Values from experiment

compound	hole mobility (measured) [cm²/(V s)]
Ba7.81Eu0.05Ga15.75Sn30.39 (I-43m, 7.2e+19 carriers per cm³, type-VIII clathrate, p-type, Ga flux, Hall, 300 K)	8.05
SnS (5e+18 carriers per cm³, p-type, approximate, along a, 300 K)	90
C (Fd-3m, diamond, B-implanted, cold implantation and rapid annealing, final anneal 1723 K)	400
CuGaSe2 (I-42d, 3e+17 carriers per cm³, p-type, 300 K)	60